Values from experiment

formula, source, diffusion prefactor D0 [cm²/s]
"Fe0.5Ni0.5 (γ, chemical interdiffusion, for Ni, 1273 to 1563 K)", experimental, 42
"ZrC (reactive diffusion forming the carbide, for C, 2273 to 3073 K)", experimental, 0.95
"GaAs (implanted Cd, n-type, annealed with Si3N4 cap, for Cd)", experimental, 0.00031
"SiC (quick diffusion branch, from vapor phase, for Be)", experimental, 0.3
"Ca0.96Na0.04Al1.96Si2.04O8 (plagioclase, in air, for Sr)", experimental, 5.7e-05
"ZrSiO4 (amorphous, 4He, natural zircon amorphised by radiation, 8.0e18 alpha/g, for He)", experimental, 0.0064
"Fe (Im-3m, δ, for O, 1623 to 1773 K)", experimental, 0.037
"Fe (γ, for C)", experimental, 0.1
"U (Im-3m, polycrystal, γ, for Co, 1056 to 1262 K)", experimental, 0.00035
"Co (linear fit to slightly curved Arrhenius plot, for Co, 923 to 1743 K)", experimental, 2.5
Nb (for Nb), experimental, 0.52
"U (polycrystal, γ, for U, 1076 to 1342 K)", experimental, 0.0012